Hg3In2Te6 is a semiconductor with a gap of about 0.72 eV. Gadolinium monotelluride (GdTe) is a metallic conductor, and has no gap.